Experimental results

Q: What refractive index has been measured for Gd3Sc2Ga3O12 (at 1060 nm)?
A: 1.943.

Q: What refractive index has been measured for Bi2Te3 (at 15000 nm)?
A: 9.